Experimental results

## K4Na4Al8Si8O32(H2O)10 (powder, amicite)
Measured results
unit cell: b = 10.435 Å

## ZrB2 (AlB2 type)
Measured results
unit cell: a = 3.15 Å, c = 3.53 Å

## ZnIn2S4 (polytype III_c)
Measured results
unit cell: c = 37.02 Å

## Ca9Al(PO4)7 (trigonal)
Measured results
unit cell: c = 37.253 Å